GeS and CsGeB3O7 have band gaps of 1.65 and 5.76 eV, respectively.